- H2O (P63/mmc, ice Ih, 243 K): static permittivity (lab-measured) 107
- GaAs (at 20 kHz to 3 MHz, 298 K): static permittivity (lab-measured) 12.5
- (Bi0.5Na0.5TiO3)0.91(BaTi0.942Zr0.058O3)0.09 (at 1 kHz): static permittivity (lab-measured) 881
- Na0.5K0.5NbO3 (ceramic): static permittivity (lab-measured) 606
- LiNbO3 (film, polycrystalline, random orientation, RF magnetron sputtered on n-Si): static permittivity (lab-measured) 29
- PbMg0.5Nb0.5O2.75 (ceramic, perovskite, at 1 kHz, relaxor, nominal composition, 323 K): static permittivity (lab-measured) 3536
- Ba4SrNb4O15 (ceramic, at microwave frequencies): static permittivity (lab-measured) 48
- LiNbO3 (unclamped, congruent, doped 2 mol% ZrO2, along c, 298 K): static permittivity (lab-measured) 29
- NaNO2 (small alternating voltage, along c, 298 K): static permittivity (lab-measured) 8
- Sr0.6Ba0.4Nb2O6 (P4bm, tetragonal tungsten bronze, along a): static permittivity (lab-measured) 470
- K0.5Na0.5NbO3 (perovskite, approximate): static permittivity (lab-measured) 230
- SiO2 (amorphous, film, low frequency, gate oxide): static permittivity (lab-measured) 3.9
- TiO2 (P42/mnm, polycrystal, rutile, approximate): static permittivity (lab-measured) 115
- MgTiO3 (ceramic, at 7 GHz): static permittivity (lab-measured) 17
- CuCl (F-43m, zincblende, at 10^9-10^10 Hz): static permittivity (lab-measured) 7.7
- K0.475Na0.475Li0.05NbO3 (at 100 kHz, along [001], 298 K): static permittivity (lab-measured) 185
- SrTb0.5Nb0.5O3 (ceramic, microwave frequency): static permittivity (lab-measured) 34
- LaGaO3 (298 K): static permittivity (lab-measured) 25
- RbHSO4 (eps33, at 100 kHz, along c, 298 K): static permittivity (lab-measured) 10
- Ca(Fe0.5Ta0.5)O3 (ceramic, perovskite, microwave frequency): static permittivity (lab-measured) 32
- SiO2 (at 60 Hz): static permittivity (lab-measured) 4.42
- Se (amorphous, 290 K): static permittivity (lab-measured) 6.24
- Ca2B6O11(H2O)5 (colemanite, tensor component 33, at 1 kHz, 293 K): static permittivity (lab-measured) 25
- Pb0.98La0.02(Zr0.65Ti0.35)0.995O3 (ceramic, PLZT 2/65/35): static permittivity (lab-measured) 650